[lab-measured] Pb10Ge3Se3O24F2 (P63/m, powder, apatite): unit cell = a = 10.31 Å
[lab-measured] HgBa2CuO4.0825 (Hg-1201, tetragonal, optimum oxygen doping): unit cell = a = 3.88 Å, c = 9.5 Å
[lab-measured] Pb4Sb6S13 (robinsonite, monoclinic): unit cell = b = 3.98 Å
[lab-measured] YH3 (fcc, high-pressure phase, extrapolated to ambient pressure): unit cell = a = 5.28 Å
[lab-measured] Ti (hcp): unit cell = c = 4.68 Å
[lab-measured] Al0.06B3.05Be (P6/mmm): unit cell = a = 9.8 Å, c = 9.53 Å
[lab-measured] Na2Ti(IO3)6 (P63): unit cell = a = 9.65 Å, c = 5.2 Å
[lab-measured] Pb5(PO4)3Cl (pyromorphite): unit cell = a = 9.97 Å, c = 7.32 Å
[lab-measured] Tb2SnS5 (orthorhombic): unit cell = a = 7.72 Å, b = 11.25 Å, c = 3.81 Å
[lab-measured] Mg23Al30 (ε, hexagonal cell of rhombohedral crystal): unit cell = a = 12.83 Å, c = 21.75 Å
[lab-measured] Li0.5Fe2.5O4 (Fd-3m, spinel, 298 K): unit cell = a = 8.33 Å
[lab-measured] ThC2 (Fm-3m, γ, cubic, 2028 K): unit cell = a = 5.82 Å
[lab-measured] HgS (B9): unit cell = a = 4.16 Å, c = 9.52 Å
[lab-measured] NdAu0.75Ga3.25 (I4/mmm, Al4Ba type): unit cell = a = 4.3 Å, c = 10.53 Å
[lab-measured] Li2Mg(NH)2 (P-43m, β, cubic, 623 K): unit cell = a = 5.03 Å
[lab-measured] KMn0.9Co0.1F3 (cubic, 289 K): unit cell = a = 4.18 Å
[lab-measured] AlNi2Si (P213, B20): unit cell = a = 4.55 Å
[lab-measured] CaWO4 (scheelite): unit cell = a = 5.24 Å, c = 11.38 Å
[lab-measured] BaCeSn2S6 (orthorhombic): unit cell = a = 4.07 Å, b = 19.86 Å, c = 11.87 Å
[lab-measured] Ta2B (I4/mcm, CuAl2 type, composition also given as Ta2.4B): unit cell = a = 5.78 Å, c = 4.86 Å
[lab-measured] KAlSi3O8 (maximum microcline, Pellotsalo, Al/Si order index 92%): unit cell = a = 8.56 Å, b = 12.96 Å, c = 7.21 Å
[lab-measured] Pr(P3O9)(H2O)3 (P-6): unit cell = a = 6.77 Å, c = 6.05 Å
[lab-measured] KNd9(SiO4)6O2 (P63/m, apatite): unit cell = a = 9.58 Å, c = 7.01 Å
[lab-measured] Ba3Co2Fe24O41 (Z-type hexaferrite): unit cell = a = 5.88 Å, c = 52.31 Å
[lab-measured] ThS1.76 (hexagonal, Th7S12 type, S-rich Th7S12 phase, 63.8 at.% S): unit cell = a = 11.09 Å, c = 4.01 Å
[lab-measured] NbC (Fm-3m, NaCl type, 293 K): unit cell = a = 4.47 Å
[lab-measured] Nb4Ni2O (Fd-3m, eta (filled Ti2Ni type)): unit cell = a = 11.58 Å
[lab-measured] LaNi5 (P6/mmm): unit cell = a = 5.01 Å, c = 3.98 Å
[lab-measured] N2 (P63/mmc, β-N, stable above 35.6 K): unit cell = a = 4.05 Å, c = 6.63 Å
[lab-measured] Nb2C (orthorhombic): unit cell = b = 3.1 Å, c = 4.97 Å
[lab-measured] LiCoO2 (Fd-3m, LT, cubic spinel-type): unit cell = a = 8 Å
[lab-measured] Pr2Sn2O7 (Fd-3m, pyrochlore): unit cell = a = 10.6 Å